Experimental results

GeO2 (film, full width at half maximum, approximate, defect shoulders excluded) by measurement -> valence band width 9 eV